Measured properties

- GaAs (n-type, vacuum-cleaved surface, with Pt, 300 K): Schottky barrier for electrons (measured) 0.94 eV
- Al0.48In0.52As (n-type, Ti/Pt/Au contact stack, with Ti): Schottky barrier for electrons (measured) 0.655 eV
- Si (n-type, with Cr): Schottky barrier for electrons (measured) 0.61 eV
- SiC (F-43m, film, 3C, n-type CVD epilayer, chemically etched, with Au): Schottky barrier for electrons (measured) 1.11 eV